Values from experiment

In the laboratory, Al2O3 (film, Al 2p, component of passive oxide layer on Ti6Al4V film, for Al) shows a core-level binding energy of 73.6 eV.
According to lab measurements, Pt0.8Fe0.2 ((111) face, 4f7/2, bulk level, for Pt) has a core-level binding energy of 71.25 eV.
In the laboratory, MoO2 (3d5/2, for Mo) shows a core-level binding energy of 229.8 eV.
According to lab measurements, Lu (5p3/2, for Lu) has a core-level binding energy of 26.6 eV.
According to lab measurements, HfO2 (1s, referenced to C 1s at 285.0 eV, for O) has a core-level binding energy of 530.6 eV.
In the laboratory, Ta2O5 (film, 4f7/2, for Ta) shows a core-level binding energy of 26.8 eV.
In the laboratory, Fe2O3 (2p, for Fe) shows a core-level binding energy of 711 eV.
In the laboratory, RbCl (2s1/2, for Cl) shows a core-level binding energy of 269.8 eV.
According to lab measurements, Ca (3p1/2, relative to Fermi level, for Ca) has a core-level binding energy of 25.5 eV.
According to lab measurements, Mo0.95Re0.05S2 (2p3/2, S unconnected to any Re atom, for S) has a core-level binding energy of 162.5 eV.
In the laboratory, Re (3s1/2, for Re) shows a core-level binding energy of 2932 eV.
In the laboratory, NiO (film, Ni 2p, component in surface passive film, for Ni) shows a core-level binding energy of 853.7 eV.
In the laboratory, Cu2O (3p3/2, C1s at 285.0 eV, for Cu) shows a core-level binding energy of 75.2 eV.
In the laboratory, Ga2O3 (film, 3d, native oxide on GaAs, for Ga) shows a core-level binding energy of 20.3 eV.
In the laboratory, CrN (1s, for N) shows a core-level binding energy of 396.8 eV.
In the laboratory, PbSe (1s, Na as dopant in Na and Cl doped PbSe, for Na) shows a core-level binding energy of 1071.5 eV.